Experimental results

Experiments find that Er (4s1/2, for Er) has a core-level binding energy of 453 eV.